Reported measurements

## La0.85K0.15MnO3
Experimental results
Curie temperature: 238 K